Experimental results

When Ca(UO2)6(CO3)5(OH)4(H2O)6 (sharpite) is measured, the unit cell is a = 21.99 Å, b = 15.63 Å.

Researchers measured Al13Co4 (τ2-Al13Co4 (monoclinic)) and found that its unit cell is a = 39.84 Å, b = 8.148 Å.

When Pd (Fm-3m, ccp) is measured, the unit cell is a = 3.889 Å.

Researchers measured Na7.3(CO3)Al6Si6O24 (P63, cancrinite type) and found that its unit cell is a = 12.659 Å, c = 5.153 Å.

Researchers measured Cs6Mo24Se26 (R-3) and found that its unit cell is a = 9.639 Å, c = 51.63 Å.

Researchers measured Pr (Fm-3m, fcc, 298 K) and found that its unit cell is a = 5.16 Å.

When Ag2O is measured, the unit cell is a = 4.76 Å.

Researchers measured LiFePO4 (powder, olivine) and found that its unit cell is a = 10.333 Å, b = 6.006 Å, c = 4.703 Å.